Measured properties

When Fe2SiO4 (olivine, mean over high-temperature range, along a) is measured, the linear thermal expansion coefficient is 9.9 10⁻⁶/K. Researchers measured TiB2 (hexagonal) and found that its linear thermal expansion coefficient is 8.28 10⁻⁶/K.